Laboratory data

According to lab measurements, Tl (P63/mmc, hcp, heat of sublimation) has a cohesive energy of 43.24 kcal/mol.
According to lab measurements, Be (heat of atomization at 300 K, 300 K) has a cohesive energy of 78 kcal/mol.
In the laboratory, V (heat of sublimation at 298 K, 298 K) shows a cohesive energy of 122.8 kcal/mol.
According to lab measurements, Er (enthalpy of atomization at 300 K, 300 K) has a cohesive energy of 70 kcal/mol.
According to lab measurements, LiBr has a cohesive energy of 148.7 kcal/mol.
According to lab measurements, Cd (sublimation enthalpy at 25 C to monatomic gas, 298 K) has a cohesive energy of 26.75 kcal/mol.
According to lab measurements, Li (atomisation enthalpy at 300 K, 300 K) has a cohesive energy of 38 kcal/mol.
According to lab measurements, Cu (heat of sublimation, 0 K) has a cohesive energy of 82 kcal/mol.
In the laboratory, Rb (heat of atomisation from standard state) shows a cohesive energy of 18.9 kcal/mol.
In the laboratory, Nb (heat of sublimation at 25 C, 298 K) shows a cohesive energy of 175.6 kcal/mol.
In the laboratory, CuCl (298 K) shows a cohesive energy of 144.4 kcal/mol.
According to lab measurements, Tl (heat of atomization) has a cohesive energy of 42.7 kcal/mol.